| formula | quadrupole splitting [mm/s], lab-measured |
|---|---|
| Fe2O3 (R-3c, hematite, weakly ferromagnetic state, for Fe, 298 K) | 0.2 |
| BaFe10Mn2O19 (powder, hexaferrite, 4f1 site, magnetic sextet, for Fe, 300 K) | 0.14 |
| Li0.5Fe0.05Ta0.95S2 (P-3m1, powder, 1T, doublet 1 of 2, for Fe, 298 K) | 0.66 |
| Fe2SiO4 (Pnma, fayalite (olivine), Fe2+ at M1 site; natural, 97 mol% fayalite, for Fe, 546 K) | 2.548 |
| Fe(PO2F2)3 (for Fe, 78 K) | 0.35 |
| Fe2Mg0.1Al0.1Si4O10(OH)2 (pyrophyllite, octahedral Fe3+, 7% of area, for Fe, 298 K) | 1.22 |
| FeZn10 (P63mc, δ, site C, approximate, for Fe, 298 K) | 0.37 |
| Fe2TiO5 (powder, pseudobrookite, orthorhombic, 4c site, prepared at 800 °C for 120 h, for Fe, 298 K) | 0.53 |
| Sm3Fe24.0Cr5.0 (Fe site group 4 of 5, for Fe, 4.2 K) | 0.01 |
| Y0.9995Gd0.0005Ba2(Cu0.99Fe0.01)3O6.02 (powder, species E, Fe at Cu(1) site, for Fe, 298 K) | 0.49 |
| KFe3FeSi3O10(OH)2 (ferriannite, Fe3+ at T site, for Fe, 298 K) | 0.45 |
| SnF2 (for Sn, 85 K) | 1.62 |
| FeNi2S4 (Fd-3m, thiospinel (violarite), low-spin octahedral Fe2+, for Fe, 300 K) | 0.6 |
| YCo2Fe2B (6i site, for Fe, 78 K) | 0.86 |
| GdMn6Al6 (I4/mmm, ThMn12 type, for Gd) | 0.68 |
| MgF2 (dilute 57Fe impurity in host, for Fe, 295 K) | 2.83 |
| Fe4(Fe(CN)6)3 (Prussian Blue, Fe(III) site, N and water coordinated; hydrated, for Fe, 78 K) | 0.57 |
| Mn1.98Fe0.02Sb (from magnetically split spectrum, depends on spin direction, for Fe, 80 K) | 0.1 |
| Ti0.869Fe0.131 (powder, β, for Fe, 1173 K) | 0.18 |
| FeS2 (Pa-3, pyrite, natural pyrite in sediment, for Fe, 298 K) | 0.58 |
| Fe(ClO4)2(H2O)6 (high-temperature phase, above transition at 243 K on cooling, for Fe) | 1.4 |
| ZnFe2O4 (component of multiphase laser-deposited sample, for Fe, 298 K) | 0.43 |
| FeI2 (for Fe, 78 K) | 0.802 |
| Cd0.99Fe0.01F2 (Fm-3m, fluorite, minority doublet from Fe2+-Fe2+ near-neighbour pairs, about 13% of area, for Fe, 89.9 K) | 1.735 |